Measured properties

| compound | hole mass [m_e], experimental |
|---|---|
| PbTe (low temperature, longitudinal) | 0.31 |
| InP (p-type, cyclotron mass, B along [111], light holes, 110 K) | 0.12 |
| Cu2O (polaron mass, heavier of two hole masses, at 5 K or lower, 5 K) | 0.69 |
| Ge (heavy holes, 4 K) | 0.34 |
| HgTe (F-43m, zincblende) | 0.42 |
| CdS (P63mc, wurtzite, uppermost valence band, in the basal plane) | 0.7 |
| InSb (zincblende, heavy hole, along [100], 20 K) | 0.32 |
| CdSe (P63mc, wurtzite, A valence band, along c) | 1.1 |
| GaN (P63mc, wurtzite, A valence band, along c) | 1.76 |
| Bi2Te3 (6 equivalent valleys, band curvature mass, longitudinal, 298 K) | 0.207 |
| InAs (F-43m, zincblende, light holes) | 0.023 |
| Si (298 K) | 0.5 |